| composition | melting point [K], experimental |
|---|---|
| NbC | 3770 |
| RbCl | 990.7 |
| CdI2 | 661.2 |
| PbSe | 1353 |